Experimental results

By experiment, one obtains for NaAlSi3O8 (P-1, low albite, 298 K) a formation enthalpy of -3932 kJ/mol.

Measurements on CaCr2O4 (298 K) yield a formation enthalpy of -1830 kJ/mol.

Measurements on BeCl2 (298 K) yield a formation enthalpy of -496 kJ/mol.

By experiment, one obtains for NaAlSi2O6 (jadeite, 298 K) a formation enthalpy of -3030.9 kJ/mol.